Measured properties

composition	unit cell (lab-measured)
NaPrSi6O14	a = 7.682 Å, b = 15.445 Å, c = 19.724 Å
Si3N4 (β)	a = 7.606 Å, c = 2.909 Å
CeCo4B4 (P42/nmc, 298 K)	c = 7.081 Å
PbZr0.52Ti0.48O3 (P4mm, tetragonal perovskite, 325 K)	a = 4.046 Å, c = 4.139 Å